Values from experiment

Experiment gives SiC (cubic) an exciton binding energy of 27 meV. Experiments find that CuBr (free exciton) has an exciton binding energy of 108 meV. Experiment gives In0.53Ga0.47As (free exciton, uncertainty 1 meV, 5 K) an exciton binding energy of 2 meV. Experiments find that ZnS has an exciton binding energy of 37 meV. Experiment gives InSb an exciton binding energy of 0.5 meV. Experiment gives GaN (P63mc, wurtzite, A exciton) an exciton binding energy of 24 meV. Experiment gives GaSe (direct free exciton, approximate, low temperature) an exciton binding energy of 20 meV. Experiment gives ZnSe (1S, strained layers, 1.8 K) an exciton binding energy of 20.8 meV. Experiment gives GaAs (F-43m, zincblende) an exciton binding energy of 4.3 meV. Experiment gives CsPbI3 (film, solution-processed polycrystalline film) an exciton binding energy of 15 meV. Experiments find that GaP (indirect exciton, 2 K) has an exciton binding energy of 22 meV. Experiment gives SiC (F-43m, 3C, approximate value) an exciton binding energy of 27 meV. Experiment gives GaN an exciton binding energy of 27 meV. Experiments find that GaAs (free exciton) has an exciton binding energy of 3.8 meV. Experiment gives GaN (P63mc, film, wurtzite, A-exciton, film on sapphire under biaxial compressive strain, 10 K) an exciton binding energy of 26 meV. Experiments find that AgBr has an exciton binding energy of 16 meV.